Experimental results

Bi (293 K) by measurement -> resistivity 125 μΩ cm